Reported measurements

By experiment, one obtains for Nd2(SO4)3(H2O)5 (at 589 nm, middle principal value) a refractive index of 1.6.
By experiment, one obtains for ZrSiO4 (I41/amd, at 589 nm, zircon, along c) a refractive index of 1.997.
By experiment, one obtains for NaBr (at 2000 nm) a refractive index of 1.616.
Measurements on KNbO3 (at 532.1 nm, along b) yield a refractive index of 2.2029.
By experiment, one obtains for Ca3Fe2(SiO4)3 (at 589 nm) a refractive index of 1.897.
Measurements on Mg3F2SiO4 (at 589 nm, greatest principal value) yield a refractive index of 1.57.
Measurements on SiO2 (amorphous, at 405 nm, synthetic fused silica, Suprasil) yield a refractive index of 1.4696.
By experiment, one obtains for Na2Ca8Al6O18 (at 589 nm, orthorhombic, least principal value) a refractive index of 1.702.
By experiment, one obtains for Mg(OH)2 (at 589 nm, middle principal value) a refractive index of 1.584.
Measurements on MgO (film, at 400 nm, thin buffer layer on Si) yield a refractive index of 1.708.
Measurements on Bi2O3 (film, at 9000 nm, e-beam evaporated film) yield a refractive index of 2.2.
Measurements on YAlO3 (at 589 nm, synthetic crystal, least principal value) yield a refractive index of 1.94.
Measurements on KH2AsO4 (I-42d, at 656 nm, tetragonal, along c) yield a refractive index of 1.5146.
Measurements on Ca4Al2Fe2O10 (at 671 nm, brownmillerite, middle principal value) yield a refractive index of 2.01.
By experiment, one obtains for LiBeF3 a refractive index of 1.35.
By experiment, one obtains for ZnS (P63mc, at 589 nm, wurtzite, least principal value) a refractive index of 2.356.
Measurements on Ca2BaSi3O9 (at 589 nm, along c) yield a refractive index of 1.668.
Measurements on Li2CO3 (at 589 nm, monoclinic, least principal value, 298 K) yield a refractive index of 1.428.
By experiment, one obtains for LiNbO3 (at 150000 nm, at 2 THz, along c) a refractive index of 5.2.
By experiment, one obtains for Na5P3O10 (at 589 nm, β, least principal value) a refractive index of 1.47.
By experiment, one obtains for Fe2(SO4)3(H2O)7 (P21/c, at 589 nm, kornelite, middle principal value) a refractive index of 1.581.
Measurements on Mg3(PO4)2(H2O)8 (C2/c, at 589 nm, bobierrite, greatest principal value) yield a refractive index of 1.543.
By experiment, one obtains for BaSi2O5 (at 589 nm, greatest principal value) a refractive index of 1.621.
Measurements on BaTiSi3O9 (at 589 nm, benitoite, least principal value) yield a refractive index of 1.75.